Measured properties

URu2Si2 (I4/mmm, ThCr2Si2 type) by measurement -> unit cell a = 4.124 Å, c = 9.582 Å
Ti5Te4 (tetragonal) by measurement -> unit cell a = 10.164 Å, c = 3.772 Å
CdTi0.2Cr1.8S4 (Fd-3m, spinel) by measurement -> unit cell a = 10.254 Å
C (2H-graphite) by measurement -> unit cell a = 2.47 Å, c = 6.724 Å
PdAsSe (P213, ullmannite type, synthetic) by measurement -> unit cell a = 6.095 Å
InNiAlO4 (Fd-3m, spinel) by measurement -> unit cell a = 8.29 Å
NbC0.739 by measurement -> unit cell a = 4.442 Å
Yb2Ge2O7 (P41212, powder, Er2Ge2O7 type) by measurement -> unit cell a = 6.745 Å, c = 12.26 Å
Bi0.83Sb1.17Ta0.01O4 (kyawthuite, natural crystal, empirical composition) by measurement -> unit cell a = 5.462 Å, b = 4.885 Å, c = 11.852 Å
ThC2 (Fm-3m, γ, cubic, 1773 K) by measurement -> unit cell a = 5.808 Å
Tl (P63/mmc, alpha, hcp, 293 K) by measurement -> unit cell a = 3.456 Å, c = 5.531 Å
NdCrO3 (GdFeO3 type) by measurement -> unit cell a = 5.412 Å, b = 5.494 Å, c = 7.695 Å